[measured] TiO2 (n-type, conducting (0.0148 ohm cm), 1000 K): thermal conductivity = 0.034 W/(cm K)
[measured] Nb (purity at least 99.9%, 8 K): thermal conductivity = 1.86 W/(cm K)
[measured] Si (high-purity, 1000 K): thermal conductivity = 0.312 W/(cm K)
[measured] Si (Fd-3m, diamond, 100 K): thermal conductivity = 7.52 W/(cm K)
[measured] Al2O3 (973 K): thermal conductivity = 0.08 W/(cm K)
[measured] Zr (70 K): thermal conductivity = 0.403 W/(cm K)
[measured] Y3Fe5O12 (100 K): thermal conductivity = 0.26 W/(cm K)
[measured] Fe (ingot iron, typical value, 298 K): thermal conductivity = 0.7 W/(cm K)
[measured] SiO2 (amorphous, fused silica, 93.2 K): thermal conductivity = 0.00724 W/(cm K)
[measured] GaSb (n-type, 300 K): thermal conductivity = 0.33 W/(cm K)
[measured] Zn (P63/mmc, hcp, along c): thermal conductivity = 1.24 W/(cm K)
[measured] Cs (provisional value, 273.2 K): thermal conductivity = 0.361 W/(cm K)
[measured] BeAl2O4 (alexandrite, Cr-doped (alexandrite), 300 K): thermal conductivity = 0.23 W/(cm K)
[measured] Bi2(SnO3)3 (specimen density 7.64 g/cm3, 374.9 K): thermal conductivity = 0.0257 W/(cm K)
[measured] Au (1000 K): thermal conductivity = 2.78 W/(cm K)
[measured] Sc (P63/mmc, hcp (α), 298 K): thermal conductivity = 0.157 W/(cm K)
[measured] MnSi1.73 (polycrystal, 573 K): thermal conductivity = 0.04 W/(cm K)
[measured] Cu (293 K): thermal conductivity = 3.78 W/(cm K)
[measured] AlN (P63mc, ceramic, wurtzite, hot-pressed, oxygen 11e20 per cm3, 300 K): thermal conductivity = 0.74 W/(cm K)
[measured] Zr (1200 K): thermal conductivity = 0.257 W/(cm K)
[measured] InAs (electrical conductivity 3000 S/cm, 298 K): thermal conductivity = 0.315 W/(cm K)
[measured] Al2O3 (ceramic, 99.7 HF grade): thermal conductivity = 0.35 W/(cm K)
[measured] Al2O3 (sapphire, 1273 K): thermal conductivity = 0.1 W/(cm K)
[measured] C (polycrystal, diamond, optical-quality CVD, 0.5 mm thick, 298 K): thermal conductivity = 20 W/(cm K)